formula, source, unit cell
CrSb2 (loellingite), experimental, c = 3.27 Å